Measured properties

By experiment, one obtains for CuInSe2 (I-42d, chalcopyrite) a Debye temperature of 218 K.